formula, source, thermal conductivity [W/(m K)]
"Ga2O3 (β, along [010], 300 K)", experimental, 29.21
"Al2O3 (polycrystal, 298 K)", experimental, 38.67
"Cu (natural crystal, 20.8 K)", experimental, 12200
Be, experimental, 208
"ZrO2 (approximate value, 373 K)", experimental, 2
"TaBe12 (tetragonal, 1033 K)", experimental, 30.6
SiC, experimental, 190
"Mo (Im-3m, bcc, 195 K)", experimental, 138
Al2O3 (373 K), experimental, 28
W (1800 K), experimental, 100
"CaCO3 (calcite, along c)", experimental, 5.526
"SiO2 (amorphous, quartz glass, 293 K)", experimental, 1.395
"AlN (ceramic, high-conductivity ceramic substrate)", experimental, 260
"NH4H2PO4 (in the basal plane, 298 K)", experimental, 1.3
NbB2 (2300 K), experimental, 40.3
"Zn (99.997%, annealed, 100 K)", experimental, 140
"Ni0.78Cr0.22 (80 Ni, 20 Cr, taken as weight percent, 573 K)", experimental, 17.1
(La0.14Ce0.14Pr0.14Nd0.14Sm0.14Eu0.14Gd0.14)2(Hf0.5Zr0.5)2O7, experimental, 1.97
Zn (173 K), experimental, 123
"Al2O3 (ceramic, 99.8% alumina, average of commercial grades)", experimental, 30
As2Se3 (298 K), experimental, 1.4
"KGd(WO4)2 (C2/c, undoped, along p)", experimental, 2.5
"Mg (99.8% purity, 298 K)", experimental, 154
LiYF4 (laser crystal), experimental, 4.3
"Cu (electrolytic tough pitch, cold worked, 298 K)", experimental, 388
Pd (273 to 373 K), experimental, 66.9
Se (298 K), experimental, 2.1
"Mg2SiO4 (olivine, lattice (phonon) part, 1673 K)", experimental, 1.59
"Al2O3 (R-3c, sapphire, 373 K)", experimental, 27.2
Pb (20 K), experimental, 56
"C (amorphous, 100 K)", experimental, 0.67
Al2O3 (ruby), experimental, 32